{"formula": "CdS (P63mc, film, wurtzite, direct, undoped, chemical bath deposited, Tauc plot from absorbance)", "source": "experimental", "optical gap [eV]": 2.37}
{"formula": "CdO (Fm-3m, film, NaCl type, lowest carrier concentration)", "source": "experimental", "optical gap [eV]": 2.3}
{"formula": "LiNbO3 (film, laser-deposited in 0.06 mbar oxygen, annealed at 600 C in oxygen, optical absorption, 298 K)", "source": "experimental", "optical gap [eV]": 3.75}
{"formula": "Nb2O5 (amorphous, film, mobility gap, anodic film heat-treated in air, photocurrent spectroscopy)", "source": "experimental", "optical gap [eV]": 3.3}